Experimental results

formula	thermal conductivity (experimental) [W/(cm K)]
Ge0.3Si0.7 (p-type, B-doped, 300 K)	0.06
Si (crystalline, 1500 K)	0.23
H2O (ice, 273 K)	0.022
U0.5Zr0.5O2 (ceramic, sintered, 899.2 K)	0.0247
GaN (300 K)	1.7
Ta (bcc (α))	0.54
Cr2O3 (hexagonal, 298 K)	0.3
W (99.99+% pure, recommended value, 80 K)	2.56
Ga0.55In0.45As (polycrystal, 300 K)	0.066
PbTe (300 K)	0.022
MgF2 (at 273 or 293 K, along c)	0.21
C (Fd-3m, diamond, synthetic type Ib)	20
Bi2(SnO3)3 (specimen density 7.60 g/cm3, 339.3 K)	0.0278
Fe3O4 (magnetite, as-grown, vacancy concentration 2.6e20 cm-3, 81.02 K)	0.286
Al2O3 (ceramic, 99 wt% Al2O3)	0.29
Ag (at 273 or 293 K)	4.3
Al (high purity, corrected for impurity scattering and thermal expansion, 100 K)	2.968
AlN (P63mc, wurtzite, 300 K)	2.5
ZnO (ceramic, sintered, density 5.20 g/cm3, 342.8 K)	0.215
Dy (polycrystal, provisional value, 298.2 K)	0.107
CaSnO3 (ceramic, sample density 5.08 g/cm3, water absorption 0.57%, 337.4 K)	0.03
Zr (100 K)	0.332
Ca5(PO4)3F (fluorapatite, Nd-doped, 2 mol% of Ca replaced, along c)	0.02
SnTe (cubic, 300 K)	0.067